As measured, K5ThF9 (orthorhombic) is found to have a unit cell of a = 7.848 Å, b = 12.84 Å, c = 10.785 Å.
As measured, MnO (fcc lattice) is found to have a unit cell of a = 4.44 Å.
FeS (P4/nmm, tetragonal P4/nmm) was studied experimentally, and its unit cell equals c = 5.039 Å.
CaAl2Si2O8 (P63/mcm, hexagonal, synthetic) was studied experimentally, and its unit cell equals a = 5.1 Å, c = 14.72 Å.
As measured, FeGe(OH)6 (P42/n, stottite) is found to have a unit cell of a = 7.55 Å, c = 7.47 Å.
FePd3 (Pm-3m, powder, AuCu3 type, ordered, long-time annealed, before hydrogen uptake, 298 K) was studied experimentally, and its unit cell equals a = 3.854 Å.
CoPt (fcc, disordered) was studied experimentally, and its unit cell equals a = 3.751 Å.
As measured, AuMn2 (I4/mmm, powder, MoSi2 type, sample with 67.4 at.% Mn) is found to have a unit cell of a = 3.328 Å, c = 8.539 Å.